Experimental results

formula & method & hole mobility [cm²/(V s)] \\
\hline
LaOCuSe (P4/nmm, ZrCuSiAs type) & experiment & 8 \\
HgI2 (typical value, along c, 298 K) & experiment & 4 \\
Si (pure, from power-law fit at 300 K, 300 K) & experiment & 495 \\
ZnSe (undoped, 300 K) & experiment & 28 \\
BiCuSeO (3.4e+17 carriers per cm³, undoped, p-type, Hall, 873 K) & experiment & 323 \\
Si (lightly doped, approximate) & experiment & 470 \\